Values from experiment

By experiment, one obtains for Ag0.497Pd0.503 (100 K) a resistivity of 29.3 μΩ cm.
Measurements on Ho (298 K) yield a resistivity of 87 μΩ cm.
Measurements on Cu (annealed, 273.15 K) yield a resistivity of 1.5881 μΩ cm.
Measurements on Sn (conductivity, 273 K) yield a resistivity of 10 μΩ cm.
By experiment, one obtains for Ga (at standard temperature, along a) a resistivity of 17.3 μΩ cm.
By experiment, one obtains for K (electrical conductivity, 273 K) a resistivity of 6.54 μΩ cm.
Measurements on Cd (294 K) yield a resistivity of 7.55 μΩ cm.
By experiment, one obtains for Y (P63/mmc, α, 298 K) a resistivity of 55 μΩ cm.